The conduction band of BaSi₂ lies 1.3 eV above its valence band.

Take the band gap of BaB₂O₄ to be 6.2 eV.